{"formula": "K2S2O6 (P321, trigonal)", "source": "measured", "unit cell": "a = 9.82 Å"}
{"formula": "V2TiO5 (berdesinskiite)", "source": "measured", "unit cell": "a = 10.11 Å, b = 5.084 Å, c = 7.03 Å"}
{"formula": "Tb0.90Y0.10Co3B2 (6.5 K)", "source": "measured", "unit cell": "a = 8.748 Å, b = 5.05 Å, c = 3.001 Å"}
{"formula": "Ni (fcc)", "source": "measured", "unit cell": "a = 3.51 Å"}
{"formula": "Ca10(PO4)6(OH)2 (apatite, unsubstituted, nominal composition)", "source": "measured", "unit cell": "a = 9.433 Å, c = 6.882 Å"}
{"formula": "Ba(Mn0.5Re0.5)O3 (perovskite, (NH4)3FeF6 structure)", "source": "measured", "unit cell": "a = 8.18 Å"}
{"formula": "Ar (Fm-3m, fcc)", "source": "measured", "unit cell": "a = 5.311 Å"}
{"formula": "SnO2 (P42/mnm, rutile, 299 K)", "source": "measured", "unit cell": "a = 4.738 Å, c = 3.188 Å"}
{"formula": "Na2ThF6 (β2, hexagonal)", "source": "measured", "unit cell": "a = 5.99 Å, c = 3.81 Å"}
{"formula": "Al6Mn (orthorhombic)", "source": "measured", "unit cell": "a = 7.552 Å, b = 6.498 Å, c = 8.87 Å"}
{"formula": "NpAs (Fm-3m, NaCl type)", "source": "measured", "unit cell": "a = 5.837 Å"}
{"formula": "Mg3Ca(CO3)4 (huntite, rhombohedral)", "source": "measured", "unit cell": "a = 9.498 Å, c = 7.816 Å"}
{"formula": "CaC2O4(H2O) (whewellite)", "source": "measured", "unit cell": "a = 6.276 Å, b = 14.561 Å, c = 10.012 Å"}
{"formula": "Ba(UO2)2(PO4)2(H2O)6 (meta-uranocircite)", "source": "measured", "unit cell": "a = 9.789 Å, b = 9.882 Å"}
{"formula": "CeO2 (Fm-3m, powder, fluorite, calcined at 800 C, 51 nm crystallites)", "source": "measured", "unit cell": "a = 5.412 Å"}
{"formula": "CoP (orthorhombic)", "source": "measured", "unit cell": "a = 5.59 Å, b = 5.07 Å, c = 3.27 Å"}
{"formula": "CuAuTe4 (kostovite)", "source": "measured", "unit cell": "a = 16.5 Å, b = 8.84 Å, c = 4.42 Å"}
{"formula": "K2PbCo(NO2)6 (J2_1 or related)", "source": "measured", "unit cell": "a = 10.4 Å"}
{"formula": "Fe3C (cementite)", "source": "measured", "unit cell": "a = 5.09 Å, b = 6.744 Å, c = 4.525 Å"}
{"formula": "SrTiO3 (film, laser-ablated strained film on (100) MgO, as-deposited)", "source": "measured", "unit cell": "a = 3.894 Å, b = 3.896 Å, c = 3.909 Å"}
{"formula": "Tb(OH)2Cl (1s monoclinic)", "source": "measured", "unit cell": "c = 6.661 Å"}
{"formula": "MnNiSi0.3Ge0.7", "source": "measured", "unit cell": "a = 6.014 Å, b = 3.687 Å, c = 7.023 Å"}
{"formula": "NiGe (B31)", "source": "measured", "unit cell": "a = 5.8 Å, b = 5.37 Å, c = 3.42 Å"}
{"formula": "BaBiO3 (type 2 polymorph, monoclinic I2/m, synthesized or heat treated at 1125 C, 298 K)", "source": "measured", "unit cell": "a = 6.18 Å, b = 6.135 Å, c = 8.665 Å"}
{"formula": "Nb2O5 (H, 298 K)", "source": "measured", "unit cell": "a = 21.16 Å"}
{"formula": "B2O3 (P31, powder, boron oxide-I, 293 K)", "source": "measured", "unit cell": "a = 4.33 Å, c = 8.39 Å"}
{"formula": "Cs4O6 (cubic)", "source": "measured", "unit cell": "a = 9.86 Å"}
{"formula": "NaTaO3 (orthorhombic perovskite, 293 K)", "source": "measured", "unit cell": "a = 5.513 Å, b = 5.494 Å"}
{"formula": "Na0.3K2.52Ca1.06Mg2(H2O)31.48Si26.28Al9.72O72 (P63/mmc, mazzite)", "source": "measured", "unit cell": "a = 18.392 Å, c = 7.646 Å"}
{"formula": "LaGaO3 (orthorhombic perovskite)", "source": "measured", "unit cell": "a = 5.519 Å, b = 5.494 Å, c = 7.77 Å"}
{"formula": "CuMnO2 (powder, crednerite)", "source": "measured", "unit cell": "a = 5.554 Å"}
{"formula": "ThO2 (cubic)", "source": "measured", "unit cell": "a = 5.59 Å"}